Reported measurements

According to lab measurements, Ir ((100) face, 1x1 surface) has a work function of 5.97 eV. In the laboratory, Sr (photocathode, photoelectric threshold) shows a work function of 2.7 eV. According to lab measurements, Pd (apparent Richardson value, uncorrected for temperature dependence) has a work function of 4.98 eV. In the laboratory, TiN (approximate value) shows a work function of 3.74 eV. In the laboratory, SiC (alpha, 300 K) shows a work function of 4.6 eV. According to lab measurements, ThB6 (extrapolated to 0 K; increases linearly with temperature) has a work function of 2.92 eV. In the laboratory, U shows a work function of 3.47 eV. According to lab measurements, Lu2O3 (effective work function, Richardson constant 120, 1600 K) has a work function of 3.86 eV.